Reported measurements

- LaAlO3 (perovskite, 298 to 1273 K): linear thermal expansion coefficient (experimental) 11 10⁻⁶/K